compound	Poisson's ratio (measured)
SrF2	0.29